{"formula": "IrAs2 (P21/c, at 650 nm, iridarsenite, R2, natural grain with minor Ru)", "source": "experimental", "reflectance [%]": 44}
{"formula": "Pd5Sb2 (at 460 nm, stibiopalladinite, hexagonal, polished section, in air)", "source": "experimental", "reflectance [%]": 48}
{"formula": "Bi (at 546 nm, trigonal)", "source": "experimental", "reflectance [%]": 66.7}
{"formula": "CoAs3 (skutterudite, polished ore mineral, visible light, rounded)", "source": "experimental", "reflectance [%]": 53}
{"formula": "Ag (film, at 1500 nm, chemically deposited)", "source": "experimental", "reflectance [%]": 97.9}
{"formula": "Sb (at 431 nm)", "source": "experimental", "reflectance [%]": 66}
{"formula": "Ni (at 650 nm, polished metal)", "source": "experimental", "reflectance [%]": 66}
{"formula": "Cr (at 1000 nm, polished, near-normal incidence)", "source": "experimental", "reflectance [%]": 57}
{"formula": "Al (at 355 nm, read from a handbook diagram)", "source": "experimental", "reflectance [%]": 92}
{"formula": "Ni (at 4000 nm)", "source": "experimental", "reflectance [%]": 86}
{"formula": "Pb4FeSb6S14 (at 370 nm, jamesonite, mean over grains, unpolarised, in air)", "source": "experimental", "reflectance [%]": 34.1}
{"formula": "W (at 670 nm, polished mirror, 298 K)", "source": "experimental", "reflectance [%]": 51}